Values from experiment

| formula | bulk modulus [GPa], experimental |
|---|---|
| Fe3S (I-4, tetragonal, Cr3P type, isothermal, fitted with K' = 2.6, 300 K) | 170 |